Experimental results

Researchers measured PuSb (Pm-3m, CsCl type, to tP2-MnHg type, from high-pressure CsCl phase, 298 K) and found that its transition pressure is 42 GPa.